Measured properties

| compound | linear thermal expansion coefficient [10⁻⁶/K], experimental |
|---|---|
| NbN (fcc) | 10.1 |
| U (polycrystal, orthorhombic, 100 K) | 10 |
| LiAlSiO4 (along a, 298 to 1273 K) | 7.8 |
| Al2O3 (ceramic, 99.5% pure sintered alumina, 273 to 1273 K) | 8.3 |
| Al2O3 (discontinuous crystalline fibre, density 3.3 g/cm3) | 8.1 |
| Gd2Zr2O7 (mean value) | 10.5 |
| SiO2 (α-quartz, first-order coefficient of quadratic expansion, along a) | 13.71 |
| Cd (hexagonal, along c, 294 to 373 K) | 50 |
| Ga (orthorhombic, along c, 273 to 293 K) | 16.5 |
| Hf (P63/mmc, A3, 293 to 313 K) | 5.8 |
| InP (800 K) | 5.9 |
| Y0.20Mo0.05Er0.05Bi0.70O1.575 (Fm-3m, ceramic, cubic fluorite, mean over heating range) | 13.21 |